- Nb (293 K): heat capacity (lab-measured) 24.3 J/(mol K)
- SiO2 (P41212, low cristobalite (α), 298 K): heat capacity (lab-measured) 44.14 J/(mol K)
- P (273 K): heat capacity (lab-measured) 23.4 J/(mol K)
- Te (crystalline, mean over range, 288 to 373 K): heat capacity (lab-measured) 25.6 J/(mol K)